Laboratory data

In the laboratory, Nb5Si3 (298 K) shows a formation enthalpy of -108 kcal/mol. In the laboratory, Mg3N2 shows a formation enthalpy of -115.1 kcal/mol. In the laboratory, HfB2 (P6/mmm, C32, hexagonal) shows a formation enthalpy of -74.2 kcal/mol. In the laboratory, Ca3Bi2 (298 K) shows a formation enthalpy of -126 kcal/mol. In the laboratory, FeCl3 (R-3, BiI3 type, 298 K) shows a formation enthalpy of -95.46 kcal/mol. According to lab measurements, CdAs2 (298 K) has a formation enthalpy of -4.2 kcal/mol. According to lab measurements, CaF2 (Fm-3m, fluorite) has a formation enthalpy of -291.5 kcal/mol. According to lab measurements, As2O5 (298 K) has a formation enthalpy of -221.1 kcal/mol. In the laboratory, Na2B4O7(H2O)5 (298 K) shows a formation enthalpy of -1147.8 kcal/mol. According to lab measurements, Mg3Sb2 (α, 298 K) has a formation enthalpy of -71.74 kcal/mol. According to lab measurements, Sb2O4 has a formation enthalpy of -209.8 kcal/mol. According to lab measurements, Ca3Si2O7(H2O)3 (298 K) has a formation enthalpy of -1143.2 kcal/mol. In the laboratory, Fe7S8 (298 K) shows a formation enthalpy of -176 kcal/mol. In the laboratory, MgCe (CsCl type, 298 K) shows a formation enthalpy of -3.85 kcal/mol. According to lab measurements, MnF3 (298 K) has a formation enthalpy of -256 kcal/mol. In the laboratory, Na3PO4 (298 K) shows a formation enthalpy of -460 kcal/mol. According to lab measurements, Al2SiO4F2 (fluor-topaz) has a formation enthalpy of -737.2 kcal/mol. According to lab measurements, PbSe (298 K) has a formation enthalpy of -25.1 kcal/mol. According to lab measurements, NaO2 (I, fcc, 298 K) has a formation enthalpy of -62.1 kcal/mol. According to lab measurements, RbI has a formation enthalpy of -84 kcal/mol. In the laboratory, K2SO3 (hexagonal) shows a formation enthalpy of -266.9 kcal/mol. According to lab measurements, Na2Al2Si4O12 (crystalline, not glass, 298 K) has a formation enthalpy of -1452.7 kcal/mol. In the laboratory, PbTe (298 K) shows a formation enthalpy of -17.5 kcal/mol. In the laboratory, DyTl3 (Pm-3m, AuCu3 type, 298 K) shows a formation enthalpy of -32.6 kcal/mol.